Table 1. Band gap of some solids
Material	E_g (eV)
Ba4Ga4SnSe12	2.16
cadmium gallium sulfide (CdGa2S4)	3.44